WO₃
Band gap: 2.7 eV

Li₂WO₄
Band gap: 4.1 eV